## Be (1s, for Be)
Measured results
core-level binding energy: 111.5 eV

## SiN0.49 (amorphous, film, N 1s peak maximum, hydrogenated film, referenced to Ar 2p3/2 set at 242 eV, for N)
Measured results
core-level binding energy: 397.5 eV

## Yb2(WO4)3 (4f, ionization energy from vacuum level, lower-energy peak, for Yb)
Measured results
core-level binding energy: 15.1 eV

## Cr (3p, for Cr)
Measured results
core-level binding energy: 43.2 eV

## Pt (4f5/2, for Pt)
Measured results
core-level binding energy: 74.4 eV

## Au (4f5/2, for Au)
Measured results
core-level binding energy: 87.6 eV

## AlO(OH) (boehmite, 2p, for Al)
Measured results
core-level binding energy: 74.22 eV

## BN (1s, relative to Fermi level, for B)
Measured results
core-level binding energy: 190.2 eV

## Ni(OH)2 (film, 2p3/2, fitted component of Ni coating surface, for Ni)
Measured results
core-level binding energy: 856.3 eV

## NaF (1s, for F)
Measured results
core-level binding energy: 685.4 eV

## La0.8K0.2Cu0.05Mn0.95O3 (powder, Mn 2p3/2, for Mn)
Measured results
core-level binding energy: 641.9 eV

## CuIn0.7Ga0.3Se2 (film, In 3d5/2, relative to valence band maximum, Cu-poor surface, for In)
Measured results
core-level binding energy: 444.19 eV

## Ru (2p1/2, for Ru)
Measured results
core-level binding energy: 2967.5 eV

## Ni (2p3/2, metallic nickel, for Ni)
Measured results
core-level binding energy: 852.6 eV

## TiN (Fm-3m, film, fcc, NaCl type, Ti 2p1/2, for Ti)
Measured results
core-level binding energy: 461 eV

## S (2p1/2, relative to valence band top, for S)
Measured results
core-level binding energy: 163.6 eV